Reported measurements

compound	unit cell (experimental)
CuTb3SiS7 (hexagonal)	a = 9.9 Å
PtO2 (P63/mmc, hexagonal)	a = 3.08 Å, c = 4.19 Å
Li5SiN3 (cubic)	a = 9.46 Å
Mn3In (D8(1-3))	a = 9.44 Å
LiIn (Fd-3m, NaTl type, 300 K)	a = 6.801 Å
PbO (yellow, orthorhombic)	a = 5.459 Å, b = 5.859 Å, c = 4.723 Å
KNbO3	a = 5.697 Å, b = 5.722 Å, c = 3.971 Å
Cu(In0.75Ga0.25)(Se0.75S0.25)2 (I-42d, film, chalcopyrite)	a = 5.669 Å, c = 11.365 Å
CuP2	a = 5.802 Å, b = 4.807 Å, c = 7.525 Å
GdNi4Au (F-43m, powder, MgSnCu4 type)	a = 7.128 Å
Yb4S3(Si2O7) (tetragonal structure)	a = 11.543 Å, c = 13.322 Å
Ti3SiC2 (powder)	a = 3.066 Å, c = 17.63 Å
TmNi4In (F-43m, MgCu4Sn type)	a = 6.993 Å
Y0.8Ca0.2Ba2Cu3O6.94 (polycrystal)	a = 3.832 Å, b = 3.873 Å, c = 11.684 Å
Cs4Si4(NH3)7 (triclinic cell)	a = 12.312 Å, b = 13.073 Å, c = 13.515 Å
K2NaRhF6 (Fm-3m, powder, elpasolite)	a = 8.362 Å
Na3Hg2 (Na3Hg2 type)	a = 8.459 Å, c = 7.708 Å
Gd2OsB6 (powder, Y2ReB6 type)	a = 9.242 Å, b = 11.591 Å, c = 3.681 Å
Hf2Ge (I4/mcm, CuAl2 type)	a = 6.58 Å, c = 5.37 Å
CaFe6(SiO4)2(PO4)2 (R-3m, harrisonite)	a = 6.248 Å, c = 26.802 Å
Al (99.996% purity, 293 K)	a = 4.049 Å
TiCu3 (β′)	a = 2.59 Å, b = 4.53 Å, c = 4.35 Å
GdIr4B4 (P42/n, NdCo4B4 type)	a = 7.571 Å, c = 3.979 Å
Na3Ca3InP4 (hexagonal, 200 K)	a = 9.358 Å, c = 7.148 Å
Bi2Te3 (rhombohedral)	a = 4.384 Å, c = 30.45 Å
Ba10(VO4)6F2 (apatite)	a = 10.44 Å, c = 7.86 Å
Ba2InIrO6 (P63/mmc, hexagonal BaTiO3 type)	a = 5.83 Å, c = 14.7 Å
EuO (Fm-3m, NaCl type, 298 K)	a = 5.14 Å
MgSO4(H2O)7 (epsomite)	a = 11.96 Å, b = 12.05 Å, c = 6.879 Å
Na2S2O3	a = 8.51 Å, b = 8.15 Å, c = 6.42 Å
Ni5As2	a = 6.8 Å, c = 12.48 Å
RbCl (293 K)	a = 6.59 Å